Values from experiment

compound & method & linear thermal expansion coefficient [10⁻⁶/K] \\
\hline
In (in the basal plane, 298 K) & experiment & 50 \\
YAlO3 (doped with 1 at.% Nd, along c, 298 K) & experiment & 10.8 \\
Pd (273 to 1273 K) & experiment & 14 \\
Zn (in the basal plane, 173 to 213 K) & experiment & 10.1 \\
ZrB2 (along c) & experiment & 6.7 \\
V (293 K) & experiment & 8.7 \\
Pt (1814 K) & experiment & 14.6 \\
ZrN (293 to 953 K) & experiment & 7.03 \\
Sn (I41/amd, β (white tin), along c, 173 K) & experiment & 25.7 \\
BeAl2O4 (chrysoberyl, Cr-doped (alexandrite), along a, 298 K) & experiment & 5.9 \\
TiO2 (P42/mnm, rutile, along a) & experiment & 7.14 \\
Sc2W3O12 (mean over range, average for anisotropic material, 10 to 1250 K) & experiment & -2.2 \\
TaC (cubic face-centered, 293 to 2073 K) & experiment & 8.29 \\
BaZr0.7Pr0.1Y0.16Zn0.04O3 (ceramic, perovskite, oxygen-deficient, O content 3-delta, 298 to 1273 K) & experiment & 9.2 \\
CsCl & experiment & 53 \\
ZnSe (polycrystal, vapor deposited, 298 K) & experiment & 7.1 \\
Si3N4 (ceramic, dense) & experiment & 3.3 \\
Tm (P63/mmc, hcp, polycrystalline average, 297 K) & experiment & 13.3 \\
Se (313 K) & experiment & 36.8 \\
Y3Al5O12 (garnet, 300 K) & experiment & 6.2 \\
CaB6 (Pm-3m, CaB6 type) & experiment & 6.48 \\
LiF (100 to 600 K) & experiment & 33.6 \\
C (Fd-3m, diamond, 298 to 1773 K) & experiment & 4.38 \\
CdS (300 K) & experiment & 4 \\
ZrB2 (along a, 1000 to 2300 K) & experiment & 8.62 \\
BeO (ceramic, 1500 K) & experiment & 12.4 \\
P (white, 273 to 373 K) & experiment & 125 \\
Th (293 to 1273 K) & experiment & 12.3 \\
MgF2 (along c) & experiment & 13.6 \\
Si3N4 (ceramic, 313 to 673 K) & experiment & 2.6 \\
Zr (β, 1400 K) & experiment & 10.2 \\
Al2O3 (ceramic, typical value, 773 K) & experiment & 7 \\